The band gap of ZrZn2 is 0 eV, as it is metallic.

The band gap in ZrS3 amounts to approximately 2.1 eV.